Reported measurements

Experiment gives MnTiO3 (R-3, ilmenite) a density of 4.5 g/cm³.
Experiments find that K2B4O5(OH)4(H2O)2 has a density of 1.94 g/cm³.
Experiments find that Pb2(OH)2CrO4 has a density of 6.63 g/cm³.
Experiments find that TaSi2 (hexagonal) has a density of 9.08 g/cm³.
Experiments find that Mg3Al5N7 (hexagonal) has a density of 3.1 g/cm³.
Experiments find that Ac2O3 (printed as specific gravity) has a density of 9.19 g/cm³.
Experiment gives Ti (β, cubic) a density of 4.31 g/cm³.
Experiment gives CaMg(CO3)2 (dolomite, printed as specific gravity) a density of 2.8 g/cm³.
Experiment gives CoCl2(H2O)2 (specific gravity 25/25 C, 298 K) a density of 2.477 g/cm³.
Experiment gives AgBi3S5 (C2/m, pavonite, synthetic, measured specific gravity) a density of 6.8 g/cm³.
Experiment gives InI (Cmcm, TlI type) a density of 5.32 g/cm³.
Experiments find that NaMnFe2(PO4)3 (C2/c, alluaudite, calculated from X-ray cell) has a density of 3.62 g/cm³.
Experiments find that KInSnS4 (trigonal) has a density of 3.4399 g/cm³.
Experiment gives C60 (fcc monomer) a density of 1.69 g/cm³.
Experiments find that Na2Ca2(CO3)3 (Amm2, shortite) has a density of 2.621 g/cm³.
Experiments find that GaN has a density of 6.095 g/cm³.
Experiments find that K2Au2Sn2S6 (tetragonal, X-ray density from lattice parameters) has a density of 4.914 g/cm³.
Experiments find that AgSbSe2 has a density of 6.69 g/cm³.
Experiments find that NaAl2(Si3AlO10)(OH)2 (paragonite) has a density of 2.9 g/cm³.
Experiments find that SiO2 (powder, sand particles) has a density of 2.7 g/cm³.
Experiment gives Sr6Ga5N (trigonal) a density of 4.4 g/cm³.
Experiment gives Ag2S (argentite or acanthite, polymorph not distinguished) a density of 7.1 g/cm³.
Experiment gives ZnPS3 (monoclinic, calculated from lattice parameters) a density of 3.207 g/cm³.
Experiments find that SbOCl (P21/c, X-ray density from cell) has a density of 4.36 g/cm³.